Measured properties

## Si (acceptor, from temperature dependence of high-injection lifetime, proton-irradiated n-type, for vacancy-oxygen pair (A-centre))
Lab-measured results
defect level below the conduction band: 0.17 eV

## Si (donor, substitutional, approximate, for P)
Lab-measured results
defect level below the conduction band: 0.04 eV

## Si (double donor, neutral S0 to S+, substitutional, for S)
Lab-measured results
defect level below the conduction band: 0.31 eV

## Si (substitutional, for Ni)
Lab-measured results
defect level below the conduction band: 0.4 eV

## Si (charge transition (=/-), NPN transistor, after 20 MeV Br ion irradiation, for divacancy)
Lab-measured results
defect level below the conduction band: 0.224 eV

## SiC (6H, for V)
Lab-measured results
defect level below the conduction band: 0.7 eV

## Si (acceptor, substitutional, for Mn)
Lab-measured results
defect level below the conduction band: 0.43 eV

## Ge (donor, for Co)
Lab-measured results
defect level below the conduction band: 0.57 eV